Experimental results

In the laboratory, Fe (Fm-3m, polycrystal, γ, for Nb, 1210 to 1604 K) shows a diffusion prefactor D0 of 0.83 cm²/s. In the laboratory, Sn (polycrystal, for Tl, 410 to 489 K) shows a diffusion prefactor D0 of 0.0012 cm²/s. In the laboratory, MgO (tracer, doped with 330 ppm Cr, pO2 1 torr, for O, 1107 to 1273 K) shows a diffusion prefactor D0 of 1.5e-08 cm²/s. In the laboratory, Ge (surface P above 1e19 cm-3, refit of measured data, for P, 873 to 1183 K) shows a diffusion prefactor D0 of 1.21 cm²/s. According to lab measurements, Sn (tetragonal, for Sn, along c, 455 to 500 K) has a diffusion prefactor D0 of 12.8 cm²/s. According to lab measurements, Ti (β, for H, 873 to 1273 K) has a diffusion prefactor D0 of 0.00195 cm²/s. In the laboratory, Cr0.344Ni0.656 (polycrystal, for Ni, 1223 to 1473 K) shows a diffusion prefactor D0 of 1.35 cm²/s. In the laboratory, Si (amorphous, film, hydrogenated a-Si:H, for D) shows a diffusion prefactor D0 of 0.0117 cm²/s. In the laboratory, Ca (bcc, for Ca, 773 to 1073 K) shows a diffusion prefactor D0 of 8.3 cm²/s. According to lab measurements, Nb (tritium, dilute, for T) has a diffusion prefactor D0 of 0.00045 cm²/s. In the laboratory, Cu (for In, 602 to 1351 K) shows a diffusion prefactor D0 of 0.22 cm²/s. According to lab measurements, Ag (for In, 1043 to 1213 K) has a diffusion prefactor D0 of 0.55 cm²/s. In the laboratory, Fe0.8Ni0.2 (Fm-3m, gamma, chemical interdiffusion, for Ni, 1273 to 1563 K) shows a diffusion prefactor D0 of 8.9 cm²/s. According to lab measurements, Fe0.764Al0.236 (polycrystal, for Co) has a diffusion prefactor D0 of 27 cm²/s. In the laboratory, Si (for Li, 298 to 1623 K) shows a diffusion prefactor D0 of 0.0025 cm²/s. According to lab measurements, Si (for As) has a diffusion prefactor D0 of 9.17 cm²/s. In the laboratory, Mo (protium, absence of trapping, for H) shows a diffusion prefactor D0 of 0.0004 cm²/s. In the laboratory, Cu (for Ag, 1043 to 1343 K) shows a diffusion prefactor D0 of 0.574 cm²/s. In the laboratory, Pd (Fm-3m, fcc, for T) shows a diffusion prefactor D0 of 0.011 cm²/s. According to lab measurements, Fe (for C, 1073 to 1373 K) has a diffusion prefactor D0 of 0.0167 cm²/s. In the laboratory, UO2 (for U, 1893 to 2283 K) shows a diffusion prefactor D0 of 6.8e-05 cm²/s. According to lab measurements, Ti (dilute, for Fe) has a diffusion prefactor D0 of 0.0047 cm²/s. According to lab measurements, Ni49.5Al50.5 (Pm-3m, B2, for In) has a diffusion prefactor D0 of 4.6 cm²/s. According to lab measurements, InSb (low concentration limit, for Au, 413 to 783 K) has a diffusion prefactor D0 of 0.0007 cm²/s.